| Material | Forbidden gap (eV) |
|---|---|
| Cu2EuGeS4 | 2.32 |
| Cs2Sn2S6 | 2.44 |